formula, source, Curie temperature [K]
Tb1.156Fe4B4, experimental, 16
PrAl1.55Co0.45, experimental, 24
TbN, experimental, 43
"Tm (hcp, approximate; transition from c-axis-modulated antiferromagnet to ferrimagnet on cooling)", experimental, 32
YCo5 (hexagonal), experimental, 977
Ca3Cu3(PO4)4 (3D ordering of ferrimagnetic chains with net moment), experimental, 0.8
"SrFe12O19 (P63/mmc, magnetoplumbite)", experimental, 745
"Sn0.95Co0.05O2 (P42/mnm, film, rutile, oxygen-deficient, pulsed laser deposited on R-plane sapphire)", experimental, 650
Eu3Ti2O7, experimental, 8.5
ErFeMn, experimental, 175
La0.78Ag0.22MnO3, experimental, 306
GdFeSi, experimental, 130